Reported measurements

In the laboratory, CuBiS2 (emplectite) shows a unit cell of a = 6.15 Å.